As measured, Ca3TaGa3Si2O14 (langasite type, ordered, 298 K) is found to have a piezoelectric coefficient d11 of 4.6 pC/N. As measured, La3Ta0.5Ga5.5O14 (P321, langasite type, 298 K) is found to have a piezoelectric coefficient d11 of 7.1 pC/N. As measured, SiO2 (quartz) is found to have a piezoelectric coefficient d11 of 2.32 pC/N. La3Ga5.5Ta0.5O14 (langasite type, 298 K) was studied experimentally, and its piezoelectric coefficient d11 equals 6.4 pC/N.